{"formula": "EuF2 (Fm-3m, fluorite, extrinsic, for F)", "source": "measured", "activation energy of ionic conduction [eV]": 0.16}
{"formula": "NaCl (DC conductivity, for Na)", "source": "measured", "activation energy of ionic conduction [eV]": 1.6}